Reported measurements

composition	superconducting temperature (measured) [K]
AlOs (Pm-3m, B2)	0.39
(Mo0.8Ru0.2)80P20 (amorphous, liquid quenched)	7.31